By experiment, one obtains for Ni2(CO3)(OH)2(H2O) (otwayite, calculated from X-ray cell) a density of 3.346 g/cm³.